Experimental results

| composition | bond length [Å], measured |
|---|---|
| RuP2 (Pnnm, powder, marcasite, four of the six bonds, for Ru-P) | 2.371 |
| SiO2 (P42/mnm, stishovite, for Si-O) | 1.79 |
| Na2MnF5 (bridging F, long bond, first Mn site, for Mn-F) | 2.103 |
| CaTe (for Ca-Te) | 3.17 |